Laboratory data

In the laboratory, EuMg2 (P63/mmc, C14 Laves) shows a melting point of 992 K.
According to lab measurements, Sn (α-Sn transforms at 286.4 K, before melting) has a melting point of 505.1 K.